- ZnNiMnO4 (spinel): Curie temperature (measured) 90 K